Experimental results

Cu0.533Zn0.467 (polycrystal, β, ordered, curved Arrhenius plot, value near 300 C, for Cu, 573 K) was studied experimentally, and its activation energy of diffusion equals 31 kcal/mol.
As measured, Ni (0.12-0.17 at.% C, for C, 973 to 1573 K) is found to have an activation energy of diffusion of 40 kcal/mol.